Laboratory data

By experiment, one obtains for Rb2Mg(SO4)2(H2O)6 (monoclinic, greatest principal value) a refractive index of 1.478.
Measurements on FeSO4(H2O)7 (at 589 nm, monoclinic, middle principal value, 298 K) yield a refractive index of 1.478.
By experiment, one obtains for Hg2Cl2 (at 589 nm, greatest principal value) a refractive index of 2.656.
By experiment, one obtains for LiNbO3 (film, at 632.8 nm, film on sapphire grown at 675 C, RBS thickness, in the basal plane) a refractive index of 2.31.
Measurements on Al2PO4(OH)3 (at 589 nm, augelite, single listed value) yield a refractive index of 1.576.
By experiment, one obtains for SiO2 (amorphous, at 589.3 nm, gel-derived silica glass sintered at 1460 C) a refractive index of 1.4588.
By experiment, one obtains for TiO2 (I41/amd, at 598 nm, anatase, along c, 298 K) a refractive index of 2.488.
Measurements on Na2SO4 (at 589 nm, thenardite, middle principal value) yield a refractive index of 1.475.
Measurements on MnFe2(PO4)2(OH)2(H2O)8 (at 589 nm, pseudolaueite, middle principal value) yield a refractive index of 1.65.
Measurements on Pb5(PO4)3Cl (at 589 nm, pyromorphite) yield a refractive index of 2.05.
By experiment, one obtains for H2O (ice, typical value, along c) a refractive index of 1.31.
By experiment, one obtains for Te (at 5300 nm, trigonal (32), along c, 293 K) a refractive index of 6.3.
Measurements on K3Cu(CN)4 (at 589 nm, least principal value) yield a refractive index of 1.544.
Measurements on SiO2 (P41212, at 589 nm, α-cristobalite, in the basal plane) yield a refractive index of 1.489.
Measurements on Be3Al2Si6O18 (at 589 nm, beryl, flux-grown synthetic emerald, iron added, in the basal plane) yield a refractive index of 1.58.
By experiment, one obtains for InP (at 193 nm) a refractive index of 1.49.
By experiment, one obtains for SiO2 (at 500 nm, quartz) a refractive index of 1.55.
By experiment, one obtains for MgFe2O4 (at 589 nm, spinel) a refractive index of 2.35.
By experiment, one obtains for Si3N4 (film, at 500 nm, low-pressure reactive ion plated) a refractive index of 2.06.
By experiment, one obtains for PbFe6(SO4)4(OH)12 (at 589 nm, plumbojarosite, along c) a refractive index of 1.784.
By experiment, one obtains for GaP (at 500 nm) a refractive index of 3.73.
Measurements on ZnSe (wavelength not stated; infrared window material) yield a refractive index of 2.4.
Measurements on MgSiO3 (at 589 nm, enstatite, greatest principal value) yield a refractive index of 1.66.
By experiment, one obtains for Fe(SO4)(OH)(H2O)2 (at 589 nm, butlerite, natural, Argentina, least principal value) a refractive index of 1.593.
Measurements on ZnSe (at 740 nm) yield a refractive index of 2.542.
By experiment, one obtains for NaNO3 (at 589 nm, nitratine, along c, 293 K) a refractive index of 1.3369.
By experiment, one obtains for Mg5(OH)2(H2O)4Si8O20(H2O)4 (C2/m, at 589 nm, palygorskite, greatest principal value) a refractive index of 1.55.
Measurements on Al2O3 (R-3c, at 1010 nm, sapphire, slightly birefringent) yield a refractive index of 1.755.
Measurements on AlF3 (film) yield a refractive index of 1.39.
Measurements on Ca1.344Mn1.284Fe0.44Al1.932Si3O12 (at 589 nm, garnet, natural grossular-spessartine solid solution) yield a refractive index of 1.78.
Measurements on MgF2 (film, at 121.6 nm) yield a refractive index of 1.7.
Measurements on BaAl2Si2O8 (at 589 nm, celsian (monoclinic, ordered), greatest principal value) yield a refractive index of 1.6.